Values from experiment

## Bi0.85Gd0.15FeO3 (film, weak ferromagnetism, from M-H loop)
Measured results
saturation magnetisation: 0.03 T

## Fe0.562Ni0.438 (saturation induction, 45 Permalloy, composition converted from wt%)
Measured results
saturation magnetisation: 1.6 T

## Y3Fe3.55Sc0.25Ga1.2O12 (film, garnet, epitaxial on (111) GGG, nominal composition)
Measured results
saturation magnetisation: 0.018 T

## Y2.5Gd0.5Fe4GaO12 (film, garnet, LPE film on GGG, nominal composition, 318 K)
Measured results
saturation magnetisation: 0.0264 T

## Fe80B20 (amorphous, film, sputtered, spontaneous value extrapolated from high field)
Measured results
saturation magnetisation: 1.56 T

## Mg0.76Mn0.54Fe1.7O4 (88 K)
Measured results
saturation magnetisation: 0.461 T

## Mg0.4Cr0.4Fe0.8O2.2 (nominal composition 40MgO-20Cr2O3-40Fe2O3 mol%)
Measured results
saturation magnetisation: 0.0779 T

## Gd2Fe14B (tetragonal, 300 K)
Measured results
saturation magnetisation: 0.893 T